HfRe₂ is a metallic conductor, and has no bandgap. Re₂₄Ti₅ is a metal (Eg = 0 eV).